Q: What diffusion prefactor D0 has been measured for Cu0.9117Al0.0883 (polycrystal, for Cu, 1073 to 1313 K)?
A: 0.46 cm²/s.